composition & method & defect level above the valence band [meV] \\
\hline
Si (acceptor, for Ga) & experiment & 72.6 \\